composition	Grüneisen parameter (measured)
Mg1.8Fe0.2SiO4 (olivine, 1000 K)	1.11
Mg3Al2Si3O12 (garnet, 298 K)	1.24
Cu (low-temperature limit, lattice part)	1.7
As2S3 (amorphous, 293 K)	0.55
GaAs	0.8
Cu (from cV/beta extrapolated to 0 K)	1.94
MgO (thermodynamic gamma)	1.52
Ar (solid, high-temperature limit)	2.75
Fe2SiO4 (Pnma, olivine (α), mean over 350-700 K, from measured thermal expansion, bulk modulus and heat capacity, 350 to 700 K)	1.15
NaCl (at normal volume (V/V0 = 1))	1.55
Cr (derived from tabulated expansion, bulk modulus, density and specific heat)	1.12
Nb	1.47
CsCl	2.04
MgO (thermodynamic, from αK_T/ρC_V)	1.55
Au	2.97
GaP (high-temperature value)	0.76